Laboratory data

By experiment, one obtains for Mn7(OH)8(AsO4)2 (allactite, Mn(1) site, to non-hydroxyl O, for Mn-O) a bond length of 2.185 Å.
Measurements on ZnSb2O6 (tetragonal distorted rutile, for Zn-O) yield a bond length of 2.02 Å.
Measurements on CaPd(CN)4(H2O)5 (C4 site, uncertainty about 0.05 A, for Pd-C) yield a bond length of 1.94 Å.
By experiment, one obtains for La2Sb (I4/mmm, shortest La-La distance, for La-La) a bond length of 3.271 Å.
By experiment, one obtains for USiO4 (I41/amd, coffinite, zircon type, for Si-O) a bond length of 1.607 Å.
Measurements on LiIO3 (three short bonds, for I-O) yield a bond length of 1.81 Å.
By experiment, one obtains for Bi3Mn4O12(NO3) (P3, powder, Mn(3)-O(4), for Mn-O) a bond length of 1.86 Å.
Measurements on CaBe2P2O8 (P21/c, hurlbutite, Ca-O5, for Ca-O) yield a bond length of 2.43 Å.